Measured properties

formula	heat of fusion (measured) [kJ/mol]
NaOH(H2O) (congruent melting)	15.8
RbI (Fm-3m, B1)	22.1
Yb (cI)	7.66
N2 (I)	0.719
Ca(NO3)2(H2O)4 (congruent melting)	29.7
Fe2CaO4	108
La	6.3
Pd (Fm-3m, fcc)	17.2
Zn	7.238
CaCl2 (Pnnm, orthorhombic C35)	29.36
CO (β (hexagonal))	0.8356
Fe2SiO4 (fayalite)	89.3
Ni (fcc)	17.2
MgF2	57.68
SnCl2	14.6
H2SO4(H2O) (monoclinic)	19.37
Sn (I41/amd, white tin)	7.071
Na2SiO3	52.17
Na4P2O7	59
Ba(OH)2	19.21
COF2	6.707
NiCl2	77.9
Y	11.5
SnBr2	18